OsF6 (cubic, 298 K) was studied experimentally, and its standard entropy equals 246 J/(mol K).

As measured, LiCl (Fm-3m, NaCl type, 298 K) is found to have a standard entropy of 59.29 J/(mol K).

As measured, PbS (Fm-3m, galena, 298 K) is found to have a standard entropy of 91.2 J/(mol K).

As measured, Ca3B2O6 (298 K) is found to have a standard entropy of 183.68 J/(mol K).

As measured, NiSO4(H2O)7 (morenosite, 298 K) is found to have a standard entropy of 378.9 J/(mol K).

As measured, CuFe2O4 is found to have a standard entropy of 141 J/(mol K).

P (α, white, 298 K) was studied experimentally, and its standard entropy equals 41.09 J/(mol K).

CaF2 (Fm-3m, fluorite, 298 K) was studied experimentally, and its standard entropy equals 68.45 J/(mol K).

CdCl2 (298 K) was studied experimentally, and its standard entropy equals 115.3 J/(mol K).

(NH4)2SO4 (mascagnite, 298 K) was studied experimentally, and its standard entropy equals 220.5 J/(mol K).

AgCl (298 K) was studied experimentally, and its standard entropy equals 95.8 J/(mol K).

As measured, Ca3Al2Si3O12 (grossular, 298 K) is found to have a standard entropy of 256 J/(mol K).

As measured, NOVF6 (298 K) is found to have a standard entropy of 167 J/(mol K).

ThC2 (monoclinic) was studied experimentally, and its standard entropy equals 69 J/(mol K).

As measured, WO2.72 (298.15 K) is found to have a standard entropy of 68.6 J/(mol K).

As measured, Pr(OH)3 (hexagonal, 298 K) is found to have a standard entropy of 131.7 J/(mol K).